Experiments find that TiC (cubic) has a density of 4.9 g/cm³.

Experiments find that LiF (573 K) has a density of 2.5 g/cm³.

Experiment gives Al(NO3)3(H2O)9 (monoclinic) a density of 1.7 g/cm³.

Experiment gives CuFeS2 (powder, α-chalcopyrite, tetragonal, X-ray density from cell) a density of 4.2 g/cm³.

Experiment gives Na7Am6F31 (R-3) a density of 6.2 g/cm³.

Experiment gives Al4PbMn3(CO3)4(SO4)O5(H2O)5 (nasledovite) a density of 3.1 g/cm³.

Experiment gives C (Fd-3m, diamond, 298 K) a density of 3.5 g/cm³.

Experiment gives Cu3AsS4 (Pmn21, enargite, measured density, not X-ray) a density of 4.4 g/cm³.

Experiments find that (NH4)2CrO4 (Pm, monoclinic) has a density of 1.9 g/cm³.

Experiments find that Se (484 K) has a density of 4.7 g/cm³.

Experiments find that SnI2 has a density of 5.3 g/cm³.

Experiment gives SiO2 (C2/c, coesite) a density of 2.9 g/cm³.

Experiments find that Na2Ca(PO4)F (P1, nacaphite, measured specific gravity) has a density of 2.9 g/cm³.

Experiment gives CoCl2 (given as specific gravity) a density of 3.4 g/cm³.

Experiment gives PbNb2O6 (298 K) a density of 6.6 g/cm³.

Experiments find that Zr5Al3 has a density of 5.4 g/cm³.